Cr (Im-3m, bcc, 298 to 1773 K) was studied experimentally, and its linear thermal expansion coefficient equals 13.7 10⁻⁶/K.

Nb3B4 (1300 to 2300 K) was studied experimentally, and its linear thermal expansion coefficient equals 10.3 10⁻⁶/K.

As measured, Sc2Mo3O12 (average, 120 to 593 K) is found to have a linear thermal expansion coefficient of -1.1 10⁻⁶/K.

Al2O3 (along c, 873 K) was studied experimentally, and its linear thermal expansion coefficient equals 8.7 10⁻⁶/K.

BaBi2B2O7 (polycrystal, crystallized glass sample) was studied experimentally, and its linear thermal expansion coefficient equals 9.6 10⁻⁶/K.

As measured, Pu (polycrystal, δ, high-purity sample, on heating, 613 to 713 K) is found to have a linear thermal expansion coefficient of -8.6 10⁻⁶/K.

V3N (10% porosity, 293 to 1373 K) was studied experimentally, and its linear thermal expansion coefficient equals 8.1 10⁻⁶/K.

Al2O3 (ceramic, cofired laminated package ceramic, 298 K) was studied experimentally, and its linear thermal expansion coefficient equals 5.4 10⁻⁶/K.

HfB2 (P6/mmm) was studied experimentally, and its linear thermal expansion coefficient equals 6.8 10⁻⁶/K.

SiO2 (amorphous, 1273 K) was studied experimentally, and its linear thermal expansion coefficient equals 0.5 10⁻⁶/K.

As measured, Zr (Hf content below 0.01%, along c, 293 K) is found to have a linear thermal expansion coefficient of 6.389 10⁻⁶/K.

As measured, YB6 is found to have a linear thermal expansion coefficient of 6.02 10⁻⁶/K.

As measured, Al2O3 (ceramic, semi-sintered, 3-7% porosity, 298 to 1273 K) is found to have a linear thermal expansion coefficient of 9.3 10⁻⁶/K.

As measured, Cr2Mo3O12 (monoclinic, along a, 298 to 723 K) is found to have a linear thermal expansion coefficient of 8.87 10⁻⁶/K.

As measured, Mg1.38Fe0.62SiO4 (olivine, mean over high-temperature range, along a) is found to have a linear thermal expansion coefficient of 6.1 10⁻⁶/K.

VN (Fm-3m, B1) was studied experimentally, and its linear thermal expansion coefficient equals 8.1 10⁻⁶/K.

BaSmCo1.2Fe0.8O6 (double perovskite, oxygen-deficient (O6-delta), linear over whole range, 298 to 1373 K) was studied experimentally, and its linear thermal expansion coefficient equals 21 10⁻⁶/K.

As measured, W (polycrystal, 1395 K) is found to have a linear thermal expansion coefficient of 5.416 10⁻⁶/K.

As measured, Bi4Ge3O12 is found to have a linear thermal expansion coefficient of 7 10⁻⁶/K.

As measured, Al6Si2O13 (ceramic, mullite) is found to have a linear thermal expansion coefficient of 5.7 10⁻⁶/K.

As measured, Ba (75 K) is found to have a linear thermal expansion coefficient of 16.75 10⁻⁶/K.

As measured, Eu2O3 (one value for both Eu2O3 and Sc2O3, 298 to 701 K) is found to have a linear thermal expansion coefficient of 8.5 10⁻⁶/K.

Ni (274 to 373 K) was studied experimentally, and its linear thermal expansion coefficient equals 15 10⁻⁶/K.

As measured, LaNb0.8Ta0.2O4 (I41/a, scheelite, from unit cell expansion, 943 to 1273 K) is found to have a linear thermal expansion coefficient of 9.1 10⁻⁶/K.

SiO2 (amorphous, fused quartz, 273 to 773 K) was studied experimentally, and its linear thermal expansion coefficient equals 0.61 10⁻⁶/K.

As measured, V (873 K) is found to have a linear thermal expansion coefficient of 10.7 10⁻⁶/K.

As measured, Al2O3 (typical value, in the basal plane) is found to have a linear thermal expansion coefficient of 8.3 10⁻⁶/K.

As measured, Nd0.7Sr0.3CoO3 (Pnma, ceramic, orthorhombic GdFeO3-type perovskite, average on heating in air, oxygen content 3-delta) is found to have a linear thermal expansion coefficient of 17.8 10⁻⁶/K.

As measured, ThGeO4 (I41/a, α, scheelite, along a, 293 to 1293 K) is found to have a linear thermal expansion coefficient of 3.4 10⁻⁶/K.

Cu0.706Zn0.294 (70/30 brass, 293 K) was studied experimentally, and its linear thermal expansion coefficient equals 17.5 10⁻⁶/K.

As measured, CdSiP2 (I-42d, along a, 300 to 570 K) is found to have a linear thermal expansion coefficient of 11 10⁻⁶/K.

SmS was studied experimentally, and its linear thermal expansion coefficient equals 11.7 10⁻⁶/K.